Reported measurements

composition & method & thermal conductivity [W/(m K)] \\
\hline
H2 (solid, solid para-H2 with 0.5% ortho, 10 K) & experiment & 3 \\
Al2O3 (R-3c, ceramic, corundum, brick, density 3750 kg/m3, 273.15 K) & experiment & 20.934 \\
PbTe0.997I0.003 (Fm-3m, rock salt, lattice part, n-type, approximate, 298 K) & experiment & 3.1 \\
SiO2 (amorphous, fused silica, 194 K) & experiment & 1.2 \\
Be (grade O-30, 298 K) & experiment & 216 \\
W (1873 K) & experiment & 104 \\
Cu (metallurgical copper, 350 K) & experiment & 380 \\
CdSb (p-type, along [001], 300 K) & experiment & 1.9 \\
MoSi2 (ceramic) & experiment & 50 \\
Ne (solid, 10 K) & experiment & 0.95 \\
Bi2Te3 (p-type, 423 K) & experiment & 0.971 \\
Sn (298 K) & experiment & 65.9 \\